[measured] Ca(IO3)2(H2O)6 (at 1064 nm, d32): second-harmonic coefficient = 0.81 pm/V
[measured] KTiOAsO4 (d32): second-harmonic coefficient = 4.2 pm/V
[measured] NH4H2PO4 (d123 (d14), visible region): second-harmonic coefficient = 0.59 pm/V
[measured] LiB3O5 (d32): second-harmonic coefficient = 0.85 pm/V
[measured] AgGaS2 (I-42d, at 10600 nm, chalcopyrite, d36): second-harmonic coefficient = 13.4 pm/V
[measured] RbH2AsO4 (at 694 nm, tetragonal, d36): second-harmonic coefficient = 0.39 pm/V
[measured] SiO2 (at 1064 nm, quartz, d11, reference standard value, 300 K): second-harmonic coefficient = 0.3 pm/V
[measured] K3B6O10Br (R3m, d33): second-harmonic coefficient = 0.51 pm/V
[measured] KTiOAsO4 (at 1064 nm, d32): second-harmonic coefficient = 4.2 pm/V
[measured] KH2PO4 (at 1060 nm, d36): second-harmonic coefficient = 0.43 pm/V
[measured] ZnGeP2 (at 10600 nm, d14): second-harmonic coefficient = 69 pm/V
[measured] NH4H2PO4 (at 694.3 nm, chi(2)xyz, equal to 2 d14): second-harmonic coefficient = 0.96 pm/V
[measured] CdSe: second-harmonic coefficient = 18 pm/V
[measured] NH4H2PO4 (at 1064 nm, d14): second-harmonic coefficient = 0.53 pm/V
[measured] KH2PO4 (d36): second-harmonic coefficient = 0.5 pm/V
[measured] SiO2 (at 1058.2 nm, α-quartz, d14): second-harmonic coefficient = 0.009 pm/V
[measured] KH2AsO4 (at 1064 nm, d36, measured relative to KDP): second-harmonic coefficient = 0.41 pm/V
[measured] RbTiOPO4 (orthorhombic, d33): second-harmonic coefficient = 17.3 pm/V
[measured] KH2PO4 (at 694.3 nm, d14): second-harmonic coefficient = 0.41 pm/V
[measured] InAs (F-43m, at 10600 nm, zincblende, d14): second-harmonic coefficient = 249 pm/V
[measured] KH2PO4 (at 694.3 nm, orthorhombic, d31, phase below -150 C, relative to tetragonal KDP d36): second-harmonic coefficient = 0.51 pm/V
[measured] AgGaS2 (at 1064 nm, d36): second-harmonic coefficient = 23.6 pm/V
[measured] LiNbO3 (d22, congruent): second-harmonic coefficient = 2.1 pm/V
[measured] Ba2NaNb5O15 (at 1064 nm, d31): second-harmonic coefficient = -13 pm/V